Laboratory data

- SrSi2 (P4332, SrSi2 type, for Si-Si): bond length (measured) 2.4 Å
- TiCl3 (β, for Ti-Cl): bond length (measured) 2.5 Å
- Ba4GeAs4 (P-43n, for Ge-As): bond length (measured) 2.5 Å
- Fe2SiO4 (Pnma, olivine, mean over the M2 octahedron, for Fe-O): bond length (measured) 2.2 Å
- Rb1.66Cs1.34TbSi5.43Ge0.57O15(H2O) (Pbam, average over Tb2 octahedron, for Tb-O, 293 K): bond length (measured) 2.3 Å
- PbO2 (rutile type, the four equal bonds of the octahedron, for Pb-O): bond length (measured) 2.2 Å
- CsCl (Fm-3m, NaCl type, for Cs-Cl): bond length (measured) 3.5 Å
- Al3Ge2NiY3 (P-62m, ordered Fe2P-type variant, for Y-Ge): bond length (measured) 3 Å
- K2Pb(BeF4)2 (R-3m, palmierite type, for Be-F): bond length (measured) 1.5 Å
- BaCrO3 (P63/mmc, 14H, Cr(2)-O(3), for Cr-O): bond length (measured) 1.9 Å
- Ca0.49Mn0.50Mg0.01CO3 (kutnahorite, natural, disordered Ca-Mn distribution, for C-O): bond length (measured) 1.3 Å
- Cs2ZrF6 (for Zr-F): bond length (measured) 2 Å
- YF3 (Pnma, YF3 type, average over 9 neighbours, for Y-F): bond length (measured) 2.3 Å
- KNdP4O12 (P21, α, mean over coordination polyhedron, for Nd-O): bond length (measured) 2.5 Å
- UO2(NO3)2(H2O)6 (short bond in uranyl group, for U-O): bond length (measured) 1.8 Å
- Al4K12P8 (P-1, in infinite chains, for Al-P): bond length (measured) 2.4 Å
- Kr (solid, given as atomic diameter in crystal, for Kr-Kr): bond length (measured) 4 Å
- IrTe (P63/mmc, NiAs type, for Ir-Te): bond length (measured) 2.6 Å
- TbFeO3 (Pnma, shortest rare earth-O distance, for Tb-O): bond length (measured) 2.3 Å
- UPTe (Cm, within P2 dumbbell, for P-P, 120 K): bond length (measured) 2.4 Å
- MnCO3 (R-3c, calcite type, for Mn-O): bond length (measured) 2.2 Å
- MnBr2 (CdX2 type, for Mn-Br): bond length (measured) 2.7 Å
- Cs2Re2Cl8(H2O) (P21/c, in the Re2Cl8(H2O)2 2- ion, for Re-Re): bond length (measured) 2.3 Å
- MnSiO3 (pyroxmangite, tetrahedron mean, site Si1, for Si-O): bond length (measured) 1.6 Å
- TbTe (Fm-3m, NaCl type (B1), for Tb-Te): bond length (measured) 3 Å
- CsMnF3 (hexagonal, mean Mn-F distance, for Mn-F): bond length (measured) 2.1 Å
- Ni3V2O8 (mean M-X distance, for Ni-O): bond length (measured) 2.1 Å
- (NH4)3ThF7 (Pnma, shared (bridging) F, for Th-F): bond length (measured) 2.6 Å
- Cs2I8 (shorter bond in I3- unit, for I-I): bond length (measured) 2.9 Å
- U2N2S (P-3m1, Ce2O2S type, for U-N, 300 K): bond length (measured) 2.3 Å
- Zn(OH)2 (for Zn-O): bond length (measured) 2 Å
- Cu2OCl2 (Fddd, melanothallite, for Cu-O): bond length (measured) 1.9 Å